{"formula": "Al (polycrystal, transition midpoint, zero field)", "source": "experimental", "superconducting temperature [K]": 1.1794}
{"formula": "Hg0.6Pb0.4Ba2Ca2Cu3O8 (P4/mmm, tetragonal)", "source": "experimental", "superconducting temperature [K]": 120}
{"formula": "Bi2Sr2CaCu2O8 (80 K phase (2212), zero resistance, grown from Bi:Sr:Ca:Cu = 2:2:1:2 starting mixture)", "source": "experimental", "superconducting temperature [K]": 80}
{"formula": "Cd", "source": "experimental", "superconducting temperature [K]": 0.517}
{"formula": "HgBa2Ca2Cu3O8 (with excess oxygen)", "source": "experimental", "superconducting temperature [K]": 135}
{"formula": "TlBa2CaCu2O7 (film, Tl-1212, onset, broad transition, on LaAlO3)", "source": "experimental", "superconducting temperature [K]": 110}
{"formula": "TlBa2CuO5 (nominal ideal oxygen content)", "source": "experimental", "superconducting temperature [K]": 13}
{"formula": "Sn (film, deposited on cold substrate)", "source": "experimental", "superconducting temperature [K]": 4.7}
{"formula": "La", "source": "experimental", "superconducting temperature [K]": 5.2}
{"formula": "CTa2 (L'3)", "source": "experimental", "superconducting temperature [K]": 3.26}
{"formula": "MoC0.60 (Fm-3m, B1 (NaCl type))", "source": "experimental", "superconducting temperature [K]": 12.1}
{"formula": "RuSb", "source": "experimental", "superconducting temperature [K]": 1.27}
{"formula": "HfN (Fm-3m, B1)", "source": "experimental", "superconducting temperature [K]": 8.83}
{"formula": "Bi2Sr2Ca2Cu3O10 (tetragonal, maximum reported Tc)", "source": "experimental", "superconducting temperature [K]": 110}
{"formula": "Cs2Cr3As3 (P-6m2)", "source": "experimental", "superconducting temperature [K]": 2.2}
{"formula": "Cd (hexagonal)", "source": "experimental", "superconducting temperature [K]": 0.55}
{"formula": "Bi2Sr2CaCu2O8 (2212)", "source": "experimental", "superconducting temperature [K]": 95}
{"formula": "Hg2Ba2Y0.6Ca0.4Cu2O8 (I4/mmm, highest Tc, O8-delta)", "source": "experimental", "superconducting temperature [K]": 45}
{"formula": "Bi2Pt (hexagonal)", "source": "experimental", "superconducting temperature [K]": 0.155}
{"formula": "YBa1.6La0.4Cu3O7 (oxygen content nominal, slightly above 7)", "source": "experimental", "superconducting temperature [K]": 45}
{"formula": "Os3Th7 (P63mc, D10_2)", "source": "experimental", "superconducting temperature [K]": 1.51}
{"formula": "ZrN (Fm-3m, rocksalt)", "source": "experimental", "superconducting temperature [K]": 10.47}
{"formula": "Zr2Ir", "source": "experimental", "superconducting temperature [K]": 7.3}
{"formula": "URhGe (Pnma)", "source": "experimental", "superconducting temperature [K]": 0.26}
{"formula": "BiIn2 (β)", "source": "experimental", "superconducting temperature [K]": 5.65}
{"formula": "MgB2 (P6/mmm, film, 500 nm pulsed-laser-deposited film on (111) SrTiO3, annealed with Mg at 850 C)", "source": "experimental", "superconducting temperature [K]": 36}
{"formula": "Bi2Pt (β, hexagonal)", "source": "experimental", "superconducting temperature [K]": 0.155}
{"formula": "Bi2Sr2CuO6 (2201)", "source": "experimental", "superconducting temperature [K]": 10}
{"formula": "FeSe (slightly Se-deficient FeSe1-x, approximate value)", "source": "experimental", "superconducting temperature [K]": 8}
{"formula": "Y0.1667Sm0.1667Eu0.1667Dy0.1667Ho0.1667Yb0.1667Ba2Cu3O7 (polycrystal, oxygen content 7-δ, nominal composition)", "source": "experimental", "superconducting temperature [K]": 92}
{"formula": "TaC (Fm-3m, NaCl structure, approximate, stoichiometric)", "source": "experimental", "superconducting temperature [K]": 10}
{"formula": "Ti0.60Nb0.30Mo0.10 (annealed 1300 C, cold rolled)", "source": "experimental", "superconducting temperature [K]": 5.8}